- TlAl11O17 (P63/mmc, beta alumina, for Tl, 253 to 1073 K): activation energy of ionic conduction (experimental) 8.1 kcal/mol
- AgBr (for Ag): activation energy of ionic conduction (experimental) 7 kcal/mol
- SiO2 (amorphous, vitreous silica, fused silica with about 12 ppm alkali, for Na, 403 to 563 K): activation energy of ionic conduction (experimental) 35 kcal/mol
- Al2O3 (cation defect mobility, oxidizing conditions, for Al): activation energy of ionic conduction (experimental) 57 kcal/mol
- AgAl11O17 (β-alumina, for Ag, in the basal plane): activation energy of ionic conduction (experimental) 4 kcal/mol